## SiO2 (high quartz (β), 848 K)
Measured results
unit cell: a = 5 Å, c = 5.46 Å

## IrSbS (P213, tolovkite)
Measured results
unit cell: a = 6.027 Å